Experimental results

## ZrCl4 (298 K)
Experimental results
standard entropy: 44.5 cal/(mol K)

## WOF4 (298 K)
Experimental results
standard entropy: 42 cal/(mol K)

## Pb3(PO4)2 (298 K)
Experimental results
standard entropy: 84.45 cal/(mol K)

## InP (298 K)
Experimental results
standard entropy: 14.28 cal/(mol K)

## Fe0.947O (wüstite, 298.15 K)
Experimental results
standard entropy: 13.76 cal/(mol K)

## CrCl2 (298 K)
Experimental results
standard entropy: 27.56 cal/(mol K)

## SiO2 (amorphous, glass, 298 K)
Experimental results
standard entropy: 11.2 cal/(mol K)

## Ho (α, 298 K)
Experimental results
standard entropy: 17.93 cal/(mol K)

## Te (hexagonal (trigonal symmetry), 298 K)
Experimental results
standard entropy: 11.88 cal/(mol K)

## MnCl2(H2O)2 (C2/m, 298 K)
Experimental results
standard entropy: 52.3 cal/(mol K)

## FeO(OH) (goethite)
Experimental results
standard entropy: 14.43 cal/(mol K)

## ZrN (298 K)
Experimental results
standard entropy: 9.3 cal/(mol K)

## AlF3 (α, 298 K)
Experimental results
standard entropy: 15.89 cal/(mol K)

## Fe (α, 298 K)
Experimental results
standard entropy: 6.491 cal/(mol K)

## SrO2 (298 K)
Experimental results
standard entropy: 13 cal/(mol K)

## Nd2O3 (La2O3 type, 298 K)
Experimental results
standard entropy: 37.9 cal/(mol K)

## MgSiO3 (298 K)
Experimental results
standard entropy: 15.4 cal/(mol K)

## Gd (298 K)
Experimental results
standard entropy: 15.83 cal/(mol K)

## Fe0.947O (Fm-3m, wüstite, 298.15 K)
Experimental results
standard entropy: 13.74 cal/(mol K)

## Ag2SO3 (298 K)
Experimental results
standard entropy: 37.8 cal/(mol K)

## CdTe (ZnS type, 298 K)
Experimental results
standard entropy: 22.24 cal/(mol K)

## Al2Si2O7 (metakaolinite, 298 K)
Experimental results
standard entropy: 32.8 cal/(mol K)

## Bi2Se3 (298 K)
Experimental results
standard entropy: 57.3 cal/(mol K)

## Cu(IO3)2(H2O) (298 K)
Experimental results
standard entropy: 59.1 cal/(mol K)

## Yb2O3 (Sc2O3 type, 298 K)
Experimental results
standard entropy: 31.8 cal/(mol K)

## VCl2 (CdI2 type, 298 K)
Experimental results
standard entropy: 23.2 cal/(mol K)

## ZrC0.96 (S(298.15 K) - S(0 K), zero-point entropy not included, 298.15 K)
Experimental results
standard entropy: 7.93 cal/(mol K)

## Rb2Si2O5 (298 K)
Experimental results
standard entropy: 46.5 cal/(mol K)

## PbO (yellow, 298 K)
Experimental results
standard entropy: 16.4 cal/(mol K)

## TiO (II, 298 K)
Experimental results
standard entropy: 8.31 cal/(mol K)

## Be(OH)2 (β, 298 K)
Experimental results
standard entropy: 12 cal/(mol K)

## NiSe2 (Pa-3, powder, pyrite, 298.15 K)
Experimental results
standard entropy: 24.74 cal/(mol K)